Values from experiment

| formula | Debye temperature [K], experimental |
|---|---|
| KCl (Fm-3m, rocksalt, harmonic high-temperature limit, calorimetric) | 235 |
| ZnO | 305 |
| K0.75Rb0.25Cl (Fm-3m, rock salt, Hill average from single-crystal constants, elastic, 300 K) | 207.1 |
| Ag (for T near half the Debye temperature, calorimetric) | 220 |
| In (tetragonal, approximate) | 109 |
| Ba8Zn8Ge38 (clathrate, fast cooled, diffraction) | 280 |
| CeB6 (elastic, 298 K) | 381 |
| Se (hexagonal, determined at low temperature) | 150 |
| H2O (hexagonal ice, from Hill average of single-crystal elastic constants, elastic, 200 K) | 302.8 |
| Bi2Te3 (R-3m) | 164.9 |
| Be (from specific heat between half and 1.5 times theta, calorimetric) | 900 |
| RbBr (low-temperature limit, calorimetric) | 131 |